Fe (polycrystal, ingot iron, 99.9% plus) | measured | density 7.9 g/cm³
Ta6S (C2/c) | measured | density 15 g/cm³
Ag5.6Hg1.2GeSe6 (γ, orthorhombic) | measured | density 7.2 g/cm³
Cu6Sn5 (NiAs type) | measured | density 8.3 g/cm³
IrP2 (P21/c, arsenopyrite, 298 K) | measured | density 9.2 g/cm³
CaNi(AsO4)(OH) (P212121, nickelaustinite, calculated from X-ray cell; natural, contains some Cu, Zn, Fe, Mg, Co) | measured | density 4.3 g/cm³
CaO (ceramic, bulk density of ceramic product) | measured | density 3.3 g/cm³
MnSiO3 (298 K) | measured | density 3.7 g/cm³
RhPSe (pyrite-type derivative, ordered, 298 K) | measured | density 7.3 g/cm³
KNO3 (niter, printed as specific gravity) | measured | density 2.1 g/cm³
U (Cmcm, α, 935 K) | measured | density 18 g/cm³
K3AgO2 (P212121) | measured | density 3.5 g/cm³
TiSi (Pmmm) | measured | density 4.3 g/cm³
S (α, orthorhombic, 298 K) | measured | density 2.1 g/cm³
Fe2P2S6 (C2/m, X-ray density) | measured | density 3.1 g/cm³
CoCr2O4 (cubic) | measured | density 5.1 g/cm³
ZnSO4(H2O)7 (P212121, goslarite) | measured | density 2 g/cm³
Pb3Zn3(TeO6)(AsO4)(OH)3 (dugganite) | measured | density 6.3 g/cm³
NaCrSi2O6 (C2/c, ureyite, synthetic, hydrothermal at 20 kbar) | measured | density 3.6 g/cm³
Al2O3 (R-3c, ceramic, α, 99.8% pure, 2 um grains) | measured | density 3.9 g/cm³
Nb (fibre) | measured | density 8.6 g/cm³
KAlSiO4 (kalsilite) | measured | density 2.6 g/cm³
Ca2BeSi2O7 (gugiaite) | measured | density 3 g/cm³
YC2 (tetragonal, theoretical) | measured | density 4.5 g/cm³